- Ca12Al14O33 (amorphous, 2p1/2, C12A7 glass, for Ca): core-level binding energy (measured) 350.7 eV
- BiOCl (P4/nmm, powder, tetragonal, 1s, for O): core-level binding energy (measured) 530.39 eV
- Os (4f7/2, for Os): core-level binding energy (measured) 50 eV
- Ti2O3 (film, 2p3/2, minor component in anodic TiO2 coating, for Ti): core-level binding energy (measured) 457 eV
- Sm (4d5/2, for Sm): core-level binding energy (measured) 129 eV
- As2O3 (3d, for As): core-level binding energy (measured) 44.4 eV
- (NbSe4)3I (3d5/2, Se2(2-) pairs, fitted component, for Se): core-level binding energy (measured) 54.49 eV
- In2O3 (3d5/2, for In): core-level binding energy (measured) 444.9 eV
- CsI (4s, for I): core-level binding energy (measured) 187.5 eV
- Ca (2p1/2, for Ca): core-level binding energy (measured) 350 eV
- BaTiO3 (film, 2p1/2, sol-gel film annealed at 80 C, hexagonal nanocrystals in amorphous phase, for Ti): core-level binding energy (measured) 463.25 eV
- Li2S (powder, S 2p1/2, for S): core-level binding energy (measured) 161.7 eV